Experiment gives Mo a longitudinal speed of sound of 6290 m/s.
Experiment gives Cd3P2 (polycrystal) a longitudinal speed of sound of 4150 m/s.
Experiments find that In (from elastic constants and density, along [001]) has a longitudinal speed of sound of 2490 m/s.
Experiment gives ZnO a longitudinal speed of sound of 6350 m/s.
Experiments find that In (tetragonal, from elastic constants, along [100]) has a longitudinal speed of sound of 2500 m/s.
Experiment gives Ti (298 K) a longitudinal speed of sound of 6100 m/s.
Experiments find that Si has a longitudinal speed of sound of 8430 m/s.
Experiment gives Zn4Si2O7(OH)2(H2O) (hemimorphite, near a-c plane; along = direction cosines, along [0.418,0.014,-0.908], 298 K) a longitudinal speed of sound of 5870 m/s.
Experiments find that LiNa5Mo9O30 (along c) has a longitudinal speed of sound of 4780 m/s.
Experiment gives ZrMo2 (Fd-3m, polycrystal, C15 Laves, sample with 5% Mo, 0.7% porosity) a longitudinal speed of sound of 5730 m/s.
Experiments find that Cu (typical value) has a longitudinal speed of sound of 4700 m/s.
Experiment gives SiO2 (amorphous, approximate, in silica optical fiber) a longitudinal speed of sound of 5950 m/s.
Experiment gives SiC (R3m, 21R, 300 K) a longitudinal speed of sound of 13300 m/s.
Experiments find that Zn (polycrystal) has a longitudinal speed of sound of 4190 m/s.
Experiment gives AlN a longitudinal speed of sound of 10600 m/s.
Experiment gives Al a longitudinal speed of sound of 6400 m/s.
Experiments find that UO2 has a longitudinal speed of sound of 5360 m/s.
Experiments find that Ca3TaGa3Si2O14 (langasite type, quasi-longitudinal, along Y axis [10-10]) has a longitudinal speed of sound of 5470 m/s.
Experiment gives Mg (P63/mmc, hcp, 293 K) a longitudinal speed of sound of 5700 m/s.
Experiment gives La (hexagonal, 293 K) a longitudinal speed of sound of 2770 m/s.
Experiment gives SiO2 (quartz, X-cut, thickness mode, along a) a longitudinal speed of sound of 5740 m/s.
Experiments find that O2 (polycrystal, α, 4 K) has a longitudinal speed of sound of 1860 m/s.
Experiment gives Zn (P63/mmc, hcp (Mg type)) a longitudinal speed of sound of 3890 m/s.